Laboratory data

| compound | work function [eV], lab-measured |
|---|---|
| Ni (film, evaporated in ultra-high vacuum) | 5.1 |
| MoSi2 | 4.5 |
| RuO2 (film, polycrystalline) | 5.2 |
| Mo (average of widely scattered measurements) | 4.3 |
| ThB6 | 3.2 |
| HfC (film, coating on metal, extrapolated to 0 K from linear high-temperature fit) | 3.4 |
| LaB6 ((321) face, Richardson work function, 1500 to 1650 K) | 2.3 |
| Ir (fcc, average over total surface) | 5 |
| Ta (approximate) | 4.1 |
| In2O3 (film, Sn-doped (ITO), degenerate n-type, typical value) | 4.7 |
| W ((111) face) | 4.5 |
| Si ((111) face, 2x1 reconstructed clean surface) | 4.8 |
| Mo (Im-3m, bcc) | 4.3 |
| Pt (polycrystal, averaged over temperature range, 1600 to 1950 K) | 5.8 |
| Ta | 4.3 |
| K (Im-3m, polycrystal, bcc, mean of published values) | 2.2 |
| Cu (film, as evaporated, unsintered) | 4.6 |
| MoS2 | 3.9 |
| Cs | 2 |
| ZrO2 (Richardson constant A = 0.35 A/cm2/K2) | 3.4 |
| Ag | 4.3 |